By experiment, one obtains for Ni2SiO4 (at 589 nm, middle principal value) a refractive index of 2.